Task: give the experimental result for SiO2 (amorphous, film, PECVD interlevel dielectric).
Answer: static permittivity 4

Task: give the experimental result for GaAs (dc).
Answer: static permittivity 12

Task: give the experimental result for Mg3La4Al44O75 (ceramic, magnetoplumbite, microwave frequency, nominal composition, minor perovskite and unknown phases).
Answer: static permittivity 13

Task: give the experimental result for AlN (wurtzite, in the basal plane).
Answer: static permittivity 7.76

Q: What static permittivity has been measured for CsI?
A: 6.49.

Task: give the experimental result for Pr0.15Ce0.85O2 (ceramic, approximate, bulk high-frequency capacitance, slightly oxygen deficient).
Answer: static permittivity 30

Task: give the experimental result for Ca0.6(La0.9Y0.1)0.2667TiO3 (ceramic, microwave frequency).
Answer: static permittivity 111

Task: give the experimental result for BaTiO3 (ceramic, perovskite, poled ceramic, sample I, perpendicular to poling axis, constant stress, in the basal plane, 298 K).
Answer: static permittivity 1623

Q: What static permittivity has been measured for Na0.5K0.5NbO3 (ceramic, poled, eps33 at constant stress)?
A: 496.

Q: What static permittivity has been measured for CdTe (component 11, from infrared measurement, 297 K)?
A: 10.6.

Q: What static permittivity has been measured for SiO2 (amorphous, film, deposited from TEOS, not thermally grown)?
A: 4.

Task: give the experimental result for LiNbO3 (low frequency, unclamped, along c).
Answer: static permittivity 32

Q: What static permittivity has been measured for AgF (Fm-3m, NaCl type)?
A: 10.6.

Task: give the experimental result for (NH4)2Mn(SO4)2(H2O)6 (monoclinic, long-wavelength limit).
Answer: static permittivity 5.91

Q: What static permittivity has been measured for Ca2B6O11(H2O)5 (colemanite, component 33, at 1 kHz, along c, 293 K)?
A: 25.

Q: What static permittivity has been measured for SiC (P63mc, 4H)?
A: 9.76.

Task: give the experimental result for TlCl.
Answer: static permittivity 35

Q: What static permittivity has been measured for HfO2 (film, approximate value)?
A: 24.

Task: give the experimental result for Gd2(MoO4)3 (clamped, at 1 kHz, 298 K).
Answer: static permittivity 9.5

Q: What static permittivity has been measured for PtSb2 (Pa-3, cubic)?
A: 32.

Q: What static permittivity has been measured for Al2O3 (ceramic, 99.9% pure, translucent, at 10 GHz, 298 K)?
A: 10.1.

Task: give the experimental result for InSb (zincblende, 298 K).
Answer: static permittivity 17

Q: What static permittivity has been measured for C (diamond, at 1 MHz)?
A: 5.2.

Q: What static permittivity has been measured for ZrO2 (film, solution-processed, annealed at 300 C)?
A: 20.5.